Reported measurements

When LaBO3 (aragonite) is measured, the unit cell is a = 5.1 Å, b = 8.25 Å, c = 5.87 Å.